Measured properties

According to lab measurements, Ba2NaNb5O15 (296 K) has a piezoelectric coefficient e33 of 4.3 C/m².
According to lab measurements, LiNbO3 has a piezoelectric coefficient e33 of 1.7 C/m².
In the laboratory, Pb(Zn0.3067Nb0.6133Ti0.08)O3 ([001]-poled, multidomain, macroscopic 4mm, 298 K) shows a piezoelectric coefficient e33 of 15 C/m².
According to lab measurements, BaTiO3 (ceramic, tetragonal) has a piezoelectric coefficient e33 of 19 C/m².
In the laboratory, AlN (film, c-textured film) shows a piezoelectric coefficient e33 of 1.5 C/m².
According to lab measurements, Sr0.5Ba0.5Nb2O6 (tetragonal (4mm)) has a piezoelectric coefficient e33 of 9.8 C/m².